Plutonium (Pu) is a metal (Eg = 0 eV). Plutonium monocarbide has an energy gap of 0 eV. It is a metal.